Laboratory data

Task: give the experimental result for AgCl (Fm-3m).
Answer: Young's modulus 22.9 GPa

Task: give the experimental result for AlSb (F-43m, zincblende, along [011]).
Answer: Young's modulus 84.7 GPa

Task: give the experimental result for MgO ((100) cleavage).
Answer: Young's modulus 250 GPa

Task: give the experimental result for Ge (along [100]).
Answer: Young's modulus 104 GPa